When Ge (trace concentration, for Cu, 1073 K) is measured, the diffusion coefficient is 2.2e-05 cm²/s.